{"formula": "C (Fd-3m, film, diamond, CVD film, highest value)", "source": "lab-measured", "Young's modulus [GPa]": 1050}